Reported measurements

HgS (tetrahedrally bonded semiconducting form, for Hg-S) | experimental | bond length 2.534 Å
V3Ga (Pm-3n, A15, for V-V) | experimental | bond length 2.4 Å
LaIrSi (P213, LaIrSi (ZrOS) type, for Ir-Si) | experimental | bond length 2.323 Å
CaCN2 (for Ca-N) | experimental | bond length 2.46 Å
KNO3 (II, N-O(2), uncorrected for thermal motion, for N-O, 298 K) | experimental | bond length 1.246 Å
Tm (α, hP2, for Tm-Tm, 298 K) | experimental | bond length 3.447 Å
Nb3Cl8 (P-3m1, within Nb3 cluster, for Nb-Nb) | experimental | bond length 2.81 Å
SnI4 (for Sn-I) | experimental | bond length 2.63 Å